Measured properties

According to lab measurements, Fe2O3 (P4132, γ (maghemite)) has a saturation magnetisation of 0.5 T.

In the laboratory, Co (saturation, from moment per atom and density) shows a saturation magnetisation of 1.8 T.

According to lab measurements, Mn4N (film, epitaxial (100) film on MgO(001), c/a 0.99) has a saturation magnetisation of 0.2 T.

In the laboratory, Y1.47Gd1.5Dy0.03Fe5O12 (polycrystal, garnet, 298 K) shows a saturation magnetisation of 0.09 T.

In the laboratory, Ni (77 K) shows a saturation magnetisation of 0.64 T.

In the laboratory, Fe3O4 (Fd-3m, spinel) shows a saturation magnetisation of 0.63 T.

In the laboratory, Co (0 K) shows a saturation magnetisation of 1.8 T.

According to lab measurements, Sr0.8La0.2Fe11.8Co0.2O19 (ceramic, M-type hexaferrite, crystallites aligned along c) has a saturation magnetisation of 0.45 T.

In the laboratory, Fe (4.2 K) shows a saturation magnetisation of 2.2 T.

In the laboratory, Fe0.50Ni0.05Pt0.45 (P4/mmm, film, L1_0, 298 K) shows a saturation magnetisation of 1.4 T.

According to lab measurements, EuO (Fm-3m, NaCl type) has a saturation magnetisation of 2.4 T.

In the laboratory, NdFe11TiN1.5 (298 K) shows a saturation magnetisation of 1.5 T.

According to lab measurements, CuFe2O4 (film, cubic spinel, as-sputtered in 12 mTorr Ar, nanocrystalline, along in-plane, 298 K) has a saturation magnetisation of 0.33 T.

According to lab measurements, CuFe3N (film, 10 nm thick polycrystalline film, 300 K) has a saturation magnetisation of 1.7 T.

In the laboratory, Fe0.736Si0.164Al0.100 (Sendust, 9.5 wt% Si, 5.6 wt% Al, typical value) shows a saturation magnetisation of 1 T.

In the laboratory, YbFeO3 (orthorhombic distorted perovskite, weak ferromagnetism of canted antiferromagnet, along c) shows a saturation magnetisation of 0.014 T.

According to lab measurements, Y3Ga1.1In0.48Fe3.42O12 (Ia-3d, garnet, 293 K) has a saturation magnetisation of 0.042 T.